Experimental results

formula, source, refractive index
"SiO2 (amorphous, commercial fiber, 99.95 wt% SiO2)", experimental, 1.5
"SiO2 (at 2172 nm, quartz, relative to air, along c, 291 K)", experimental, 1.5
"LiNbO3 (at 589.3 nm, doped with 5 mol% MgO, Li/Nb = 0.946 (congruent melt), along c)", experimental, 2.2
"Al2SiO4F2 (at 589 nm, topaz, middle principal value)", experimental, 1.6